Experiments find that FeF2 (amorphous) has a Curie temperature of 21 K.
Experiment gives ZrZn2 (zero-pressure value of linear pressure fit) a Curie temperature of 22 K.
Experiments find that Mn0.33NbS2 (P6322) has a Curie temperature of 48 K.
Experiments find that Ho (P63/mmc, hcp, transition from helical antiferromagnet) has a Curie temperature of 20 K.
Experiments find that Dy3Co0.4Fe4.2Ge0.4O12 has a Curie temperature of 472 K.
Experiments find that CsMnF4 has a Curie temperature of 21 K.
Experiments find that Co2MnAl has a Curie temperature of 693 K.
Experiments find that (Gd0.14Co0.86)0.84Mo0.16 (amorphous) has a Curie temperature of 383 K.